compound & method & Néel temperature [K] \\
\hline
Cu(NH3)4SeO4(H2O) & experiment & 1.2 \\